{"formula": "CaSi6Al2O16(H2O)7 (at 589 nm, stilbite, middle principal value)", "source": "experimental", "refractive index": 1.49}
{"formula": "LiIO3 (at 633 nm, hexagonal, class 6, in the basal plane)", "source": "experimental", "refractive index": 1.88}
{"formula": "Zn(OH)2 (P212121, at 589 nm, wülfingite, middle principal value)", "source": "experimental", "refractive index": 1.578}
{"formula": "BaTiO3 (ferroelectric perovskite, ordinary index, in the basal plane)", "source": "experimental", "refractive index": 2.39}
{"formula": "(NH4)3H(SO4)2 (at 589 nm, letovicite, artificial crystals, least principal value)", "source": "experimental", "refractive index": 1.499}
{"formula": "Na2SO4(H2O)10 (at 589 nm, middle principal value, 298 K)", "source": "experimental", "refractive index": 1.396}
{"formula": "Eu2O3 (film, at 290 nm)", "source": "experimental", "refractive index": 2.01}
{"formula": "KAl3Si3O10(OH)2 (at 589 nm, muscovite, single value for birefringent crystal)", "source": "experimental", "refractive index": 1.59}